{"formula": "SiC (3C, indirect, low temperature)", "source": "experimental", "band gap [eV]": 2.4}
{"formula": "ZnSe (cubic, 298 K)", "source": "experimental", "band gap [eV]": 2.7}
{"formula": "GaSb (direct, 80 K)", "source": "experimental", "band gap [eV]": 0.8}
{"formula": "CdS (film, approximate, solar cell buffer layer)", "source": "experimental", "band gap [eV]": 2.4}